Values from experiment

Al2O3 (R-3c, α, 900 K) by measurement -> elastic constant C11 475 GPa
Nb (cubic, 300 K) by measurement -> elastic constant C11 246 GPa
HIO3 (α) by measurement -> elastic constant C11 30 GPa
Pt by measurement -> elastic constant C11 366 GPa
TiSe2 (P-3m1, trigonal) by measurement -> elastic constant C11 120 GPa
GaAs (F-43m, zincblende) by measurement -> elastic constant C11 120 GPa
AlN (P63mc, wurtzite) by measurement -> elastic constant C11 419 GPa
HgSe (300 K) by measurement -> elastic constant C11 61 GPa